HgSe (α, 298 K) by measurement -> standard entropy 98.5 J/(mol K)
Pr (298 K) by measurement -> standard entropy 73.2 J/(mol K)
CuCl (F-43m, zincblende, 298 K) by measurement -> standard entropy 87.7 J/(mol K)
Al2O3 (R-3c, corundum, 298.15 K) by measurement -> standard entropy 50.95 J/(mol K)
UO2 (298 K) by measurement -> standard entropy 77.8 J/(mol K)
Ca2Al2FeSi3O12(OH) (P21/m, epidote, re-evaluated from the same calorimetric data, 298 K) by measurement -> standard entropy 332.8 J/(mol K)
Al (298.15 K) by measurement -> standard entropy 28.33 J/(mol K)
UO3 (α, 298.15 K) by measurement -> standard entropy 99.4 J/(mol K)
Co5As2 (298 K) by measurement -> standard entropy 223.1 J/(mol K)
NaClO2 (298 K) by measurement -> standard entropy 113 J/(mol K)
TaF5 (298 K) by measurement -> standard entropy 171.54 J/(mol K)
Sn (β, tetragonal) by measurement -> standard entropy 52 J/(mol K)
H4SiO4 (298 K) by measurement -> standard entropy 192 J/(mol K)
C70 (fullerene) by measurement -> standard entropy 464 J/(mol K)
La (hexagonal) by measurement -> standard entropy 57 J/(mol K)
S (rhombic, 298 K) by measurement -> standard entropy 32 J/(mol K)